formula	refractive index (measured)
MgCrO4(H2O)7 (at 656 nm, least principal value)	1.5131
MgSO4(H2O)5 (at 589 nm, greatest principal value)	1.493
SbTaO4 (at 589 nm, stibiotantalite, least principal value)	2.39
BaSO4 (Pnma, at 589 nm, baryte, greatest principal value, 293 K)	1.648
Fe3(PO4)2(H2O)8 (at 589 nm, vivianite)	1.63
KMnF3 (at 605 nm, cubic, 298 K)	1.4464
Cr2O3 (film, at 550 nm, sputtered film)	2.5
Si3N4 (amorphous, film, at 632.8 nm, sputtered film)	2.1
Ca(PO3)2 (tetragonal)	1.588
Na2H2P2O7(H2O)6 (monoclinic, single listed value)	1.4645
FeCO3 (at 589 nm, trigonal, along c)	1.63
KIO4 (at 656 nm, tetragonal, in the basal plane)	1.6151
LiF (Fm-3m, rocksalt)	1.38
LiAlSi2O6 (C2/c, at 589 nm, spodumene, greatest principal value)	1.67
CuPbAsO4OH (Pnma, at 589 nm, duftite, least principal value)	2.04
CsBr (at 360 nm)	1.79